When MnO (Fm-3m, NaCl type) is measured, the cohesive energy is 218.6 kcal/mol.
When P4O10 (amorphous, 298 K) is measured, the cohesive energy is 1626.8 kcal/mol.
Researchers measured Ag (standard enthalpy of formation of gaseous atoms) and found that its cohesive energy is 68 kcal/mol.
Researchers measured Be (heat of atomisation at 298 K and 1 atm, 298 K) and found that its cohesive energy is 78.2 kcal/mol.
Researchers measured Cd (heat of atomization at 300 K, 300 K) and found that its cohesive energy is 27 kcal/mol.
When Bi (heat of vaporization to atoms) is measured, the cohesive energy is 49.7 kcal/mol.
When K (heat of atomization at 300 K, 300 K) is measured, the cohesive energy is 22 kcal/mol.
Researchers measured Ru (heat of formation of gaseous atoms) and found that its cohesive energy is 155 kcal/mol.
Researchers measured Mg (heat of sublimation, approximate) and found that its cohesive energy is 36 kcal/mol.
When V (atomization enthalpy at 298 K, 298 K) is measured, the cohesive energy is 122.9 kcal/mol.
When Tl (enthalpy of sublimation) is measured, the cohesive energy is 43 kcal/mol.
When Cs (enthalpy of formation of gaseous atoms at 298 K, 298 K) is measured, the cohesive energy is 18.7 kcal/mol.
When Au (evaporation energy) is measured, the cohesive energy is 92 kcal/mol.
When Cu (enthalpy of atomisation at 298 K, 298 K) is measured, the cohesive energy is 81.52 kcal/mol.
Researchers measured Cr (Im-3m, A2, heat of sublimation at 298 K, 298 K) and found that its cohesive energy is 95 kcal/mol.
Researchers measured Nb (bcc, heat of sublimation) and found that its cohesive energy is 175 kcal/mol.
Researchers measured Ba (heat of vaporization to atoms) and found that its cohesive energy is 41.96 kcal/mol.
Researchers measured Be (enthalpy of atomisation at 298 K, 298 K) and found that its cohesive energy is 78.25 kcal/mol.
Researchers measured Ir and found that its cohesive energy is 160.1 kcal/mol.
When Au (heat of sublimation at 25 C, 298 K) is measured, the cohesive energy is 90 kcal/mol.
When Ta (enthalpy of atomisation) is measured, the cohesive energy is 186 kcal/mol.
Researchers measured Cs (heat of atomization at 0 K, 0 K) and found that its cohesive energy is 18.67 kcal/mol.
When Ni (enthalpy of atomization) is measured, the cohesive energy is 102.8 kcal/mol.
When I2 (atomization enthalpy at 298 K, 298 K) is measured, the cohesive energy is 50.4 kcal/mol.